Laboratory data

Experiment gives Re (heat of sublimation) a cohesive energy of 8.06 eV per atom.

Experiments find that MnS has a cohesive energy of 4.03 eV per atom.

Experiments find that Mo (standard enthalpy of sublimation) has a cohesive energy of 6.8 eV per atom.

Experiments find that CdI2 has a cohesive energy of 1.82 eV per atom.

Experiments find that Nb (standard sublimation enthalpy) has a cohesive energy of 7.6 eV per atom.

Experiment gives Ti (sublimation energy) a cohesive energy of 4.86 eV per atom.

Experiments find that WO3 (triclinic, 0 K) has a cohesive energy of 6.3084 eV per atom.

Experiment gives MgO (Fm-3m, rocksalt) a cohesive energy of 5.13 eV per atom.

Experiments find that Ta (heat of sublimation at 300 K, 300 K) has a cohesive energy of 8.1 eV per atom.

Experiments find that Sb2Se3 has a cohesive energy of 2.82 eV per atom.

Experiments find that Cd (heat of condensation) has a cohesive energy of 1.16 eV per atom.

Experiments find that Po (simple cubic) has a cohesive energy of 1.5 eV per atom.